Values from experiment

- AsI3 (298.15 K): formation enthalpy (experimental) -58 kJ/mol
- UO2(OH)2 (298 K): formation enthalpy (experimental) -1530 kJ/mol
- LaSe (298 K): formation enthalpy (experimental) -398 kJ/mol
- CoSO4 (298 K): formation enthalpy (experimental) -868 kJ/mol
- Na2UO4 (rhomb, 298 K): formation enthalpy (experimental) -1890 kJ/mol
- Cu3Se2 (298 K): formation enthalpy (experimental) -97 kJ/mol
- Pr2O3 (cubic, 298 K): formation enthalpy (experimental) -1830 kJ/mol
- CaMg(CO3)2 (dolomite, 298 K): formation enthalpy (experimental) -2330 kJ/mol
- CoTe (298 K): formation enthalpy (experimental) -38 kJ/mol
- WO2.96 (298.15 K): formation enthalpy (experimental) -833 kJ/mol
- Li5Sn2 (δ): formation enthalpy (experimental) -282 kJ/mol
- Sr(NO3)2(H2O)4: formation enthalpy (experimental) -2160 kJ/mol
- FeAl2 (298 K): formation enthalpy (experimental) -82 kJ/mol
- FeBr2 (hcp anion layers): formation enthalpy (experimental) -250 kJ/mol
- Ga2(SeO4)3 (298 K): formation enthalpy (experimental) -1910 kJ/mol
- Pb3O4 (minium, tetragonal, 298 K): formation enthalpy (experimental) -718 kJ/mol
- B4C (hexagonal, 298 K): formation enthalpy (experimental) -72 kJ/mol
- Co2Si: formation enthalpy (experimental) -115 kJ/mol
- Zn(NO3)2 (298 K): formation enthalpy (experimental) -484 kJ/mol
- Mo2B (tetragonal, 298 K): formation enthalpy (experimental) -132 kJ/mol
- BaUO4 (298.15 K): formation enthalpy (experimental) -1990 kJ/mol
- Cu0.21Zn0.79 (ε, 298 K): formation enthalpy (experimental) -7.2 kJ/mol
- Ca3Al2Si3O12 (grossular, 298 K): formation enthalpy (experimental) -6640 kJ/mol
- Hg2I2 (tetragonal, 298 K): formation enthalpy (experimental) -123 kJ/mol